Experimental results

compound, source, Debye temperature [K]
Ni (fcc), lab-measured, 375
"K (from specific heat at T near half the Debye temperature, calorimetric)", lab-measured, 100
Cr, lab-measured, 598
"Ge (cubic, calorimetric)", lab-measured, 360
"KI (Fm-3m, NaCl structure, near 0 K, elastic, 0 K)", lab-measured, 130.8
"Ta (fitted to heat capacity near half the Dulong-Petit value, calorimetric)", lab-measured, 225
"Tc (P63/mmc, hcp, 298 K)", lab-measured, 422
YH2, lab-measured, 537
"Al (low-temperature limit, T to 0 K, calorimetric)", lab-measured, 423
"LiNbO3 (R3c, niobium-rich crystal, diffraction)", lab-measured, 503
"Hf (P63/mmc, hcp)", lab-measured, 200
"Er (calorimetric, 293 K)", lab-measured, 160
"Pb (Debye fit to heat capacity data, calorimetric)", lab-measured, 88
"Si (crystalline, calorimetric)", lab-measured, 645
"Ag (Debye-function fit to heat capacity data, calorimetric)", lab-measured, 215
"Bi2Sr2CaCu2O8 (ceramic, low-temperature limit; oxygen content 8+x, calorimetric)", lab-measured, 250
"FeSe2 (from liquid-helium-range heat capacity, calorimetric)", lab-measured, 366
NaCl (halite), lab-measured, 280
"Cu (fit to whole heat capacity curve, calorimetric)", lab-measured, 315
"Nb (mostly from very low temperature heat capacity, calorimetric)", lab-measured, 275
"Al (fcc, approximate, temperature dependent)", lab-measured, 400
"Cd (from elastic constants at ordinary temperatures, elastic)", lab-measured, 174
"Ti0.45Nb0.55 (read from smoothed curve through measured data, calorimetric)", lab-measured, 240
"Mg2SiO4 (Pnma, forsterite, from room-temperature mean sound velocity, elastic)", lab-measured, 757
"Ti (P63/mmc, α (hcp))", lab-measured, 365
"LiCl (Fm-3m, NaCl type, from X-ray Debye-Waller factors, diffraction)", lab-measured, 387
"NaCl (fit to heat capacity over a wide temperature range, pre-1926 data, calorimetric)", lab-measured, 281
"Eu (elastic, 0 K)", lab-measured, 118
"PbTe (from measured sound speeds, elastic, 300 K)", lab-measured, 164
"Al (from specific heat at moderately high temperatures, calorimetric)", lab-measured, 396
"Pd (elastic, 0 K)", lab-measured, 275
"Cu (fcc, at T near the Debye temperature, diffraction)", lab-measured, 315